- CdTe (77 K): elastic constant C11 (lab-measured) 56.2 GPa
- NaClO3 (cubic): elastic constant C11 (lab-measured) 50.9 GPa
- BP (cubic, 298 K): elastic constant C11 (lab-measured) 315 GPa
- LaB6 (300 K): elastic constant C11 (lab-measured) 453.3 GPa
- Mg2Pb (Fm-3m): elastic constant C11 (lab-measured) 71.7 GPa
- CaCO3 (calcite): elastic constant C11 (lab-measured) 137 GPa
- Na (300 K): elastic constant C11 (lab-measured) 7.3 GPa
- Ni (fcc): elastic constant C11 (lab-measured) 251 GPa
- KCl (cubic, 298 K): elastic constant C11 (lab-measured) 40.5 GPa
- Li (155 K): elastic constant C11 (lab-measured) 13.98 GPa
- Mg2SiO4 (forsterite): elastic constant C11 (lab-measured) 328.6 GPa
- Si (adiabatic, 298 K): elastic constant C11 (lab-measured) 166 GPa
- ZnO (P63mc, wurtzite, 298 K): elastic constant C11 (lab-measured) 207 GPa
- Ge (cubic, 298 K): elastic constant C11 (lab-measured) 129 GPa
- Al (500 K): elastic constant C11 (lab-measured) 98.8 GPa
- Al (adiabatic, 293 K): elastic constant C11 (lab-measured) 107.32 GPa
- Fe72Pt28 (298 K): elastic constant C11 (lab-measured) 144 GPa
- LiH (adiabatic, 7Li isotope, 0 K): elastic constant C11 (lab-measured) 71.6 GPa
- Ta (300 K): elastic constant C11 (lab-measured) 267 GPa
- Mg (hcp): elastic constant C11 (lab-measured) 56.5 GPa
- GaN (P63mc, wurtzite): elastic constant C11 (lab-measured) 374 GPa
- Au (Fm-3m, fcc, 300 K): elastic constant C11 (lab-measured) 192.5 GPa
- Ag: elastic constant C11 (lab-measured) 123 GPa
- Ca10(PO4)6(OH)2 (hydroxyapatite, 298 K): elastic constant C11 (lab-measured) 140 GPa
- Bi (R-3m, α-As type): elastic constant C11 (lab-measured) 63.4 GPa
- Al2Ca: elastic constant C11 (lab-measured) 97 GPa
- (NH4)2Cd2(SO4)3 (P213, cubic): elastic constant C11 (lab-measured) 76.6 GPa
- In (tetragonal, 293 K): elastic constant C11 (lab-measured) 44.5 GPa
- CsGa(SeO4)2(H2O)12 (alum): elastic constant C11 (lab-measured) 25.3 GPa
- Al2O3 (sapphire, 298 K): elastic constant C11 (lab-measured) 491.1 GPa
- Zr (P63/mmc, hcp, 298 K): elastic constant C11 (lab-measured) 143.4 GPa
- AlSb (300 K): elastic constant C11 (lab-measured) 89.39 GPa